Measured properties

composition, source, formation enthalpy [kJ/mol]
"Ca2Al4Si12O32(H2O)8 (yugawaralite, 298 K)", experimental, -18103
PbS, experimental, -92
"XeF4 (solid, 298 K)", experimental, -261
Cd(CN)2 (298 K), experimental, 162
"SnS (Pnma, B29, 298.15 K)", experimental, -107.9
FeF2, experimental, -744
CsBF4 (298 K), experimental, -1887.8
AgI (298 K), experimental, -62.2
CaCd3, experimental, -126
ThOI2 (298 K), experimental, -996.6
"BaS2O6(H2O)2 (C2/c, 298.15 K)", experimental, -2312
"Au0.875Sn0.125 (ζ, 273 K)", experimental, -3.33
Ba3(AsO4)2 (298.15 K), experimental, -3421.7
V2O5 (298 K), experimental, -1559
CuO (298 K), experimental, -155.3
Mg2SiO4 (298 K), experimental, -2179.4
Th3N4 (298 K), experimental, -1290
Cd3H2(SeO3)4 (298 K), experimental, -2306
KMnO4 (298 K), experimental, -813
"SrTiO3 (cubic, 298 K)", experimental, -1670.7
"TaC (Fm-3m, NaCl-type)", experimental, -140
"RuO2 (tetragonal, 298 K)", experimental, -306
NSe (298 K), experimental, 177
"Mo2S3 (monoclinic, 298 K)", experimental, -406.7
AlN (hexagonal), experimental, -318.2
"MnSO4(H2O)1 (szmikite, 298.15 K)", experimental, -1375
"CaCO3 (Pnma, aragonite)", experimental, -1207.1
TiCl3 (298 K), experimental, -714.2
Ba(ClO2)2 (298.15 K), experimental, -662
"ZnWO4 (monoclinic, 298 K)", experimental, -1273.8
In(OH)3 (298 K), experimental, -895
"Mg2Pb (cubic, 298 K)", experimental, -48.1